Researchers measured Fe3Sb2 (for Fe, 300 K) and found that its quadrupole splitting is 0.18 mm/s. When Sm2BaZnO5 (powder, dilute Fe dopant, likely at Sm site, 65% area, for Fe) is measured, the quadrupole splitting is 1.37 mm/s. When FeSi2 (film, β, orthorhombic, first Fe site, for Fe) is measured, the quadrupole splitting is 0.53 mm/s. Researchers measured YBa2Cu2.955Fe0.045O7 (orthorhombic, site A, oxygen content nominally 7, for Fe) and found that its quadrupole splitting is 1.9 mm/s. Researchers measured MgFeSiO4 (Pnma, powder, olivine, Fe2+ at M1, annealed at 650 C, for Fe, 573 K) and found that its quadrupole splitting is 2.17 mm/s. When Tb13.5Fe44.5B42 (for Fe, 4.2 K) is measured, the quadrupole splitting is 0.52 mm/s.